Reported measurements

composition, source, linear thermal expansion coefficient [10⁻⁶/K]
"Ta (Im-3m, bcc, 273 K)", experimental, 6.6
"Ce0.5La0.5O1.75 (Fm-3m, fluorite, 293 to 1473 K)", experimental, 10
"CaCO3 (R-3c, calcite, in the basal plane, 293 K)", experimental, -3.7
MoSi2, experimental, 8.6
Ta (300 to 2673 K), experimental, 7.8
"As (in the basal plane, 298 K)", experimental, 1.2
NaCl (293 K), experimental, 40
"(InO1.5)0.99(ZrO2)0.01 (ceramic, 298 to 1273 K)", experimental, 8.8
MnAl2O4 (spinel), experimental, 7.2
"Tm (hcp, 293 K)", experimental, 13
"LiNbO3 (R3c, near-stoichiometric composition, along a, 300 K)", experimental, 14
InSb (300 K), experimental, 5
"Fe2B (approximate, up to about 700 C)", experimental, 8
"SrB2Si2O8 (powder, pekovite, along c, 303 K)", experimental, 2.8
"Ca6Th4(SiO4)6O2 (along c, 573 K)", experimental, 7.1
"Pd (annealed, 296 K)", experimental, 12